Laboratory data

compound	unit cell (measured)
Nd3Co11B4 (P6/mmm, Ce3Co11B4 type, 298 K)	a = 5.14 Å
VC (Fm-3m, NaCl type)	a = 4.14 Å
UAl2 (face-centered cubic)	a = 7.795 Å
ThB66 (Fm-3c, YB66 type)	a = 23.53 Å
CsB12Be4Al4O28 (P-43m, rhodizite)	a = 7.317 Å
MgSe (cF8)	a = 5.46 Å
Sc2S3 (orthorhombic, vacancy-ordered NaCl type)	a = 10.41 Å, b = 22.05 Å, c = 7.38 Å
Mg7(SiO4)3F2 (humite, orthorhombic)	a = 10.243 Å, b = 20.72 Å, c = 4.735 Å
UHg3 (hexagonal)	c = 4.875 Å
Cs2NaLaBr6 (tetragonal)	a = 11.62 Å, c = 11.605 Å
Cs2SnAs2S9 (orthorhombic)	a = 7.386 Å, b = 14.614 Å, c = 14.417 Å
FeB49 (R-3m, metastable phase, approximate composition)	a = 10.951 Å, c = 23.861 Å
ErNiGa4 (YNiAl4 type)	a = 4.051 Å, b = 15.11 Å, c = 6.542 Å
K6MnMo9O32(H2O)6 (R3)	a = 15.59 Å, c = 12.44 Å
Sr2Fe2O5 (powder, brownmillerite-like, Icmm)	a = 5.673 Å, b = 15.582 Å, c = 5.53 Å
CdNd6Si2S14 (hexagonal)	a = 10.16 Å
MoO3 (film, orthorhombic, CVD film annealed at 400 C in air)	a = 3.932 Å, b = 13.927 Å, c = 3.705 Å
Cu2ZnSnS4 (tetragonal)	a = 5.421 Å
NiO (face-centered cubic)	a = 4.17 Å
KNaCa2Si8O19(H2O)5 (TR03, rhodesite series)	a = 6.585 Å, b = 23.776 Å, c = 7.025 Å
SrTa4O11 (tetragonal)	a = 52.65 Å, c = 7.74 Å
TiS3 (ZrSe3 type)	c = 8.714 Å
Ca5(PO4)3Cl (chlorapatite, monoclinic)	b = 6.785 Å, c = 9.605 Å
CsPr(SO4)2(H2O)4 (monoclinic)	a = 6.671 Å, b = 19.054 Å, c = 8.839 Å